Experimental results

KH2PO4 (CrO4 doped, for H) was studied experimentally, and its activation energy of ionic conduction equals 0.54 eV.